Values from experiment

composition, source, extinction coefficient
Os (at 670.2 nm), measured, 1.81
"Si (film, at 10000 nm, polycrystalline, P-implanted 1.0e14 cm-2, annealed, 298 K)", measured, 0.00348
"Hf (at 563.5 nm, along c)", measured, 2.99
"NiSi (film, at 12398 nm, polycrystalline film)", measured, 35.835
"Al (film, at 450 nm, evaporated)", measured, 5
"AgSbTe2 (amorphous, film, at 650 nm)", measured, 2.8
Ni (at 420 nm), measured, 2.53
"Ni (film, at 1120 nm, 298 K)", measured, 4.28
"Re (at 622 nm, bulk)", measured, 3.13
"SiO2 (amorphous, at 61.99 nm, glass)", measured, 0.585
Cr (at 589.29 nm), measured, 3.3008
"Ni (at 580 nm, bulk sample)", measured, 3.9208